compound	unit cell (experimental)
Y0.915Ni4.123B (P6/mmm, 298 K)	c = 6.92 Å
Ga2S3 (P63mc, wurtzite, quenched high-temperature form, random metal vacancies)	a = 3.69 Å, c = 6.03 Å
Fe(OH)Cl (α, α-Cu(OH)Cl type)	a = 5.93 Å, b = 6.66 Å, c = 6.01 Å
ZrRh3 (Pm-3m, Cu3Au-type, rhodium-rich end of homogeneity range)	a = 3.89 Å
TaSi2 (hexagonal)	a = 4.78 Å
NH3 (P213, cubic, D0_1, frozen solid)	a = 5.14 Å
Sm3S4 (I-43d, Th3P4 type, slightly off-stoichiometric, largest-lattice-constant samples)	a = 8.55 Å
Hg3Se2Br2 (orthorhombic)	b = 9.42 Å
Rb2MnF4 (I4/mmm, K2NiF4 type, 300 K)	a = 4.23 Å
Mg4Fe(OH)10Cl(H2O)3 (iowaite)	a = 3.12 Å
TmCo4B (P6/mmm, CeCo4B type, 298 K)	a = 4.95 Å, c = 6.86 Å
UTa3O10	a = 7.4 Å, b = 12.82 Å, c = 15.76 Å
YbAsO4 (I41/a, scheelite type)	a = 4.94 Å, c = 11.17 Å
ErSBr (powder, FeOCl type)	a = 5.32 Å, b = 4.01 Å, c = 8.08 Å
Na2Mg3Fe2Si8O22(OH)2 (magnesio-riebeckite, 298 K)	a = 9.8 Å, b = 17.99 Å, c = 5.24 Å
Pb2SiO4	a = 22.2 Å, b = 15.36 Å, c = 6.42 Å